[measured] La13Hg58 (Pu13Zn58 type, hexagonal): unit cell = a = 15.67 Å, c = 15.48 Å
[measured] KNbO3 (orthorhombic, 298 K): unit cell = a = 5.697 Å, b = 3.971 Å, c = 5.722 Å
[measured] Ca3Al2Ge3O12 (Ia-3d, garnet): unit cell = a = 12.118 Å
[measured] CoF2 (P42/mnm, rutile): unit cell = a = 4.695 Å, c = 3.18 Å
[measured] Se (α, hexagonal A8): unit cell = a = 4.365 Å, c = 4.958 Å
[measured] YbFeO3 (orthorhombic): unit cell = a = 5.233 Å, b = 5.557 Å, c = 7.57 Å
[measured] Sr(Ni0.5Mo0.5)O3 (tetragonal): unit cell = a = 3.924 Å, c = 3.947 Å
[measured] Al8C3N4 (21R): unit cell = a = 3.211 Å, c = 55.08 Å
[measured] Cu2ZnGeSe4 (tetragonal stannite): unit cell = a = 5.61 Å, c = 11.05 Å
[measured] Pb2(TeO3)(SO4) (adanite, monoclinic): unit cell = c = 9.327 Å
[measured] SnS (orthorhombic): unit cell = a = 4.33 Å, b = 3.98 Å, c = 11.19 Å
[measured] NbCl4F (triclinic cell): unit cell = a = 12.01 Å, b = 13.36 Å, c = 8.13 Å
[measured] KMg3AlSi3O10(OH)2 (phlogopite, 1M mica): unit cell = a = 5.326 Å, b = 9.21 Å, c = 10.311 Å
[measured] Mo0.27Rh0.73 (P63/mmc, hcp, quenched from 1200 C): unit cell = a = 2.715 Å, c = 4.34 Å
[measured] SrTiO3 (perovskite, cubic perovskite cell): unit cell = a = 3.92 Å
[measured] Ni10P3Sn5 (T3, triclinic Ni10P3Sn5 type): unit cell = a = 6.466 Å
[measured] GeNi3 (Pm-3m, ordered Cu3Au type): unit cell = a = 3.57 Å
[measured] EuO (Fm-3m, NaCl type): unit cell = a = 5.15 Å
[measured] Ba(Fe0.5W0.5)O3 (perovskite, (NH4)3FeF6 type): unit cell = a = 8.133 Å
[measured] FeF3 (P6/mmm, hexagonal tungsten bronze, 298 K): unit cell = a = 7.413 Å, c = 3.795 Å
[measured] CuPb13Sb7S24 (orthorhombic, alternative axis setting, short axis c): unit cell = a = 11.29 Å, c = 4.12 Å
[measured] Fe4.2Mg2.8Si8O22(OH)2 (cummingtonite): unit cell = a = 9.534 Å, b = 18.23 Å, c = 5.324 Å
[measured] Mn3AlGaGe3O12 (Ia-3d, garnet): unit cell = a = 11.95 Å
[measured] ZrFe2 (Fd-3m, C15): unit cell = a = 7.065 Å
[measured] SiC (α, 298 K): unit cell = a = 3.08 Å, c = 15.1 Å
[measured] Tl6Ge2Te6 (triclinic): unit cell = a = 9.471 Å
[measured] PuNi (CrB type): unit cell = a = 3.59 Å, b = 10.21 Å, c = 4.22 Å
[measured] NaBe4SbO7 (P63mc, swedenborgite): unit cell = a = 5.42 Å, c = 8.8 Å
[measured] CrB2 (hexagonal): unit cell = a = 2.973 Å
[measured] ErBa2Cu3O7 (orthorhombic 123): unit cell = b = 3.874 Å
[measured] Bi2Sr2Ca2Cu3O10 (2223, tetragonal, oxygen content nominal): unit cell = a = 3.82 Å, c = 37.1 Å
[measured] CuTeO3(H2O)2 (teineite, synthetic): unit cell = a = 6.634 Å, b = 9.597 Å, c = 7.428 Å